Laboratory data

formula, source, bond length [Å]
"RbH3(SeO3)2 (P212121, I, Se(2)-O(4) bond, for Se-O, 298 K)", experimental, 1.682
"Tl2Mn2O7 (Fd-3m, pyrochlore, for Mn-O)", experimental, 1.901
"Fe3O4 (Fd-3m, spinel, tetrahedral site, for Fe-O)", experimental, 1.886
"Mn8O10Cl3 (I4/mmm, tetragonal, Mn(1) site, shorter distance, for Mn-O, 298 K)", experimental, 1.87
"LaMnO3 (Pnma, longest of three in distorted octahedron, for Mn-O)", experimental, 2.1446
"PrCoO3 (perovskite, for Co-O)", experimental, 1.88
"Ge0.89Si0.11 (amorphous, hydrogenated alloy (a-Ge-Si:H), for Ge-Ge)", experimental, 2.45
"Pu5Pt3 (P63/mcm, Mn5Si3 type, shortest, for Pu-Pu)", experimental, 3.042
"Ta2P (Ta2P type, oP36, shortest Ta-Ta distance, for Ta-Ta)", experimental, 2.87
"SiC (P63mc, 6H, three shorter bonds, for Si-C)", experimental, 1.886
"CdCO3 (calcite type, for Cd-O)", experimental, 2.32
"Cd (solid, listed as at melting point, for Cd-Cd)", experimental, 2.97
"CsCoCl3(H2O)2 (Pcca, orthorhombic, for Co-Cl)", experimental, 2.494
MgTe (for Mg-Te), experimental, 2.762
TiAs (for Ti-As), experimental, 2.6
"Ti2O3 (R-3c, corundum type, shorter of two Ti-O distances, for Ti-O, 868 K)", experimental, 2.017
"UB2 (P6/mmm, AlB2 type, for U-B)", experimental, 2.69
"NbSe3 (P21/m, NbSe3 type, monoclinic, Nb I-Se(2), prism base, for Nb-Se)", experimental, 2.67
"Nb3In (Pm-3n, A15, for Nb-Nb)", experimental, 2.65
"Tl2Mo6Se6 (P63/m, Tl2Mo6Se6 type, within Mo3 triangle, for Mo-Mo)", experimental, 2.652
"ZrW2O8 (P213, W2 site, oxygen bridging to Zr, for W-O, 298 K)", experimental, 1.783
"Ag2H2P2O7 (Fddd, P-OH bond, shorter of two, for P-O)", experimental, 1.525
"ZnGeO3 (R-3, ilmenite type, high-pressure phase, for Zn-O)", experimental, 2.001
"Ag2.4In2Mo15Se19 (R-3c, In2Mo15Se19 type, shortest Mo-Mo, within Mo3 triangle of Mo9 cluster, for Mo-Mo)", experimental, 2.648
"SnS (Pnma, shortest bond, one per Sn, for Sn-S, along a, 298 K)", experimental, 2.612
"Ag8Al6Si6O24Br2 (sodalite, for Ag-O)", experimental, 2.444
"CaMg2As2 (P-3m1, Al2CaSi2 type, for Mg-As)", experimental, 2.64
"Hg (rhombohedral, for Hg-Hg)", experimental, 3.005
"Co2P2O7 (α, average, terminal O, for P-O)", experimental, 1.52
"Sm2S3 (I-43d, Th3P4 type, for Sm-S)", experimental, 2.954
"Rb2Cr2O7 (bridging Cr-O bond, longer than non-bridging, for Cr-O)", experimental, 1.82
"Ba2SiO4 (average over BaO9 site, for Ba-O)", experimental, 2.824